Task: give the experimental result for Cs3Bi2Cl9 (orthorhombic room-temperature phase).
Answer: unit cell a = 18.684 Å, b = 7.644 Å, c = 13.227 Å

Task: give the experimental result for TlBa2Ca2Cu3O9 (Tl-1223, nominal formula).
Answer: unit cell a = 3.846 Å, c = 15.868 Å

Q: What unit cell has been measured for Ti0.25Fe0.75O0.5F1.5 (P42/mnm, rutile)?
A: a = 4.713 Å, c = 3.236 Å.

Task: give the experimental result for PrNi5 (P6/mmm, CaCu5 type).
Answer: unit cell a = 4.957 Å, c = 3.976 Å

Q: What unit cell has been measured for Mn3P (I-4, Fe3P type)?
A: c = 4.58 Å.

Task: give the experimental result for SnS (Cl-doped, below 2% Cl).
Answer: unit cell a = 11.179 Å, b = 3.971 Å, c = 4.314 Å

Q: What unit cell has been measured for Ca0.7Sr0.3F2 (298 K)?
A: a = 5.569 Å.

Task: give the experimental result for HgCl (I4/mmm, calomel, 299 K).
Answer: unit cell a = 4.478 Å, c = 10.91 Å

Q: What unit cell has been measured for Zn(OH)2 (P-3m1, CdI2 type (C6))?
A: a = 3.19 Å, c = 4.66 Å.

Task: give the experimental result for Pr2AgIn3 (P63/mmc, polycrystal, CaIn2 type, 298 K).
Answer: unit cell a = 4.872 Å, c = 7.594 Å

Task: give the experimental result for Ag3AsS3 (proustite).
Answer: unit cell a = 10.76 Å, c = 8.66 Å

Q: What unit cell has been measured for AgNCS (monoclinic, 298 K)?
A: a = 8.74 Å, b = 7.96 Å, c = 12.32 Å.

Task: give the experimental result for BiOF (P4/nmm, tetragonal, E0_1 type).
Answer: unit cell a = 3.747 Å, c = 6.226 Å

Task: give the experimental result for Cd0.8Zn0.2S (film, hexagonal, nanocrystalline, about 2 nm crystallites, single broad peak, along c).
Answer: unit cell c = 6.602 Å

Task: give the experimental result for CaSO4(H2O)2 (gypsum, 298 K).
Answer: unit cell a = 5.68 Å, b = 15.18 Å, c = 6.29 Å

Task: give the experimental result for TiCo2 (hexagonal).
Answer: unit cell a = 4.725 Å, c = 15.401 Å